Si (approximate value) by measurement -> melting point 1410 °C
Be by measurement -> melting point 1280 °C
HfC (Fm-3m, B1) by measurement -> melting point 3820 °C
NbTe (hexagonal) by measurement -> melting point 1650 °C
AuCd (δ) by measurement -> melting point 627 °C
Cu2SiS3 (incongruent) by measurement -> melting point 900 °C
Rb2CdCl4 (incongruent) by measurement -> melting point 437 °C
Ca2SiO4 (incongruent) by measurement -> melting point 2120 °C